Reported measurements

KSb (monoclinic) by measurement -> band gap 0.9 eV
Na1.5SmGeSe4.25 (monoclinic) by measurement -> band gap 2.06 eV
Cu2ZnSnSe4 (direct, approximate) by measurement -> band gap 0.9 eV
RbPbBi3Se6 (hexagonal) by measurement -> band gap 0.71 eV
Si (amorphous, film, solar-cell film) by measurement -> band gap 1.7 eV
GaSe (P-6m2, ε, indirect, optical absorption) by measurement -> band gap 1.97 eV
Bi2Mo2O9 by measurement -> band gap 3.1 eV
AlAs (F-43m, zincblende, indirect, X valley) by measurement -> band gap 2.23 eV
Fe2O3 (maghemite) by measurement -> band gap 2.0 eV
AgGaTe2 (I-42d, chalcopyrite, direct, 300 K) by measurement -> band gap 1.31 eV
NaCeS3 by measurement -> band gap 2.1 eV
Ga4SnSe7 (monoclinic) by measurement -> band gap 2.55 eV